Laboratory data

compound, source, unit cell
Cu3AsSe4 (I-42d), lab-measured, c = 10.957 Å
"TiLi5N3 (Ia-3, fluorite superstructure)", lab-measured, a = 9.73 Å
"Mg2Si (Fm-3m, C1)", lab-measured, a = 6.3 Å
"AgHgSI (high-temperature modification, orthorhombic)", lab-measured, b = 8.475 Å
YbCoO3 (298 K), lab-measured, "a = 5.08 Å, c = 7.318 Å"
Na0.1K0.9Cl, lab-measured, a = 6.235 Å
"Pb5Sb4S11 (α, monoclinic, mineral boulangerite)", lab-measured, c = 8.079 Å
"PbNd2S4 (I-43d, cubic, Th3P4 type)", lab-measured, a = 8.632 Å
"BiCoO3 (powder, tetragonal perovskite)", lab-measured, "a = 3.72 Å, c = 4.72 Å"
Tm4Ni10Ga21 (Ho4Ni10Ga21 type), lab-measured, "a = 20.79 Å, b = 15.41 Å, c = 4.057 Å"
"Ir5Be22 (F23, Pb5Li22 type)", lab-measured, a = 15.87 Å
ZrW1.6Mo0.4O8 (orthorhombic), lab-measured, "a = 5.917 Å, b = 7.273 Å, c = 9.148 Å"
Al3Mg2 (face-centred cubic), lab-measured, a = 28.28 Å
"Hf2Hg (I4/mmm, MoSi2 type)", lab-measured, "a = 3.345 Å, c = 11.496 Å"
PuAl3 (hexagonal), lab-measured, "a = 6.082 Å, c = 14.433 Å"
HgTlTe2 (tetragonal), lab-measured, "a = 8.634 Å, c = 7.29 Å"